Laboratory data

compound & method & transition pressure [GPa] \\
\hline
LiNH2 (I-4, α, tetragonal, to β-LiNH2, approximate onset, complete near 14 GPa) & experiment & 12 \\
LiVO3 (tetrahedral vanadate, to LiNbO3 structure, on compression) & experiment & 7.2 \\
Cr2Ge2Te6 (to high-pressure crystalline phase) & experiment & 18 \\
MgSiO3 (perovskite, to post-perovskite (Cmcm), 2500 K) & experiment & 120 \\
Cs (Cs I, to Cs II (fcc)) & experiment & 2.3 \\
TeO2 (to PbCl2 type, coordination 9) & experiment & 12 \\
Lu (hP4 (La type), to hR8 (Pr type), 298 K) & experiment & 88 \\
HgCl2 (423 K) & experiment & 1.23 \\
ZnO (P63mc, wurtzite, to rock-salt structure, 298 K) & experiment & 9 \\
As2S3 (P21/c, orpiment, to isostructural monoclinic phase, second-order, approximate) & experiment & 25 \\
Fe (bcc, to hcp (epsilon), shock-induced) & experiment & 13 \\
MgSiO3 (perovskite (bridgmanite), to CaIrO3-type post-perovskite, approximate, 2500 K) & experiment & 125 \\
AlAs (F-43m, zincblende, to NiAs structure) & experiment & 14.2 \\
Si (to Si-V, 300 K) & experiment & 16 \\
Br2 (Cmce, orthorhombic Cmca, to body-centred orthorhombic monatomic phase, approximate, 298 K) & experiment & 80 \\
ZnTe (second of three listed transitions, 298 K) & experiment & 8.9 \\
InN (P63mc, wurtzite, to NaCl structure) & experiment & 10 \\
MgSO4 (β, to α-MgSO4, 298 K) & experiment & 3.4 \\
SiO2 (P42/mnm, stishovite, to CaCl2 structure, quasi-hydrostatic, hydrogen medium, 298 K) & experiment & 56 \\
NH4HSO4 (III, to II, 439.1 K) & experiment & 0.39 \\
K (Im-3m, bcc, to fcc, 298 K) & experiment & 11.4 \\
ZrSiO4 (zircon, to scheelite-type structure, 1173 K) & experiment & 12 \\
Ba (incommensurate host/guest tI10.8 (Ba-IV), to hcp (Ba-V), 298 K) & experiment & 45 \\
Tl2O3 (Ia-3, bixbyite, to amorphous, irreversible, 298 K) & experiment & 25.2 \\
CrMnFeCoNi (fcc, to hcp, onset, helium pressure medium, 298 K) & experiment & 22.1 \\
NaBH4 (tetragonal, to orthorhombic BaSO4-type Pnma, approximate, 298 K) & experiment & 9 \\
Cs (to Cs-IV, 300 K) & experiment & 4.3 \\
Br2 (molecular, approximate, to dissociated (non-molecular) metallic phase) & experiment & 80 \\
Ag3Co(CN)6 (P-31m, trigonal, phase I, to monoclinic C2/m phase II) & experiment & 0.2 \\
SmS (semiconducting, to metallic state, approximate value) & experiment & 0.65 \\
MnTiO3 (R3c, LiNbO3 structure (MnTiO3 II), to orthorhombic perovskite (MnTiO3 III), 298 K) & experiment & 2.5 \\
ErSb (Fm-3m, NaCl type, to CsCl type, 298 K) & experiment & 25 \\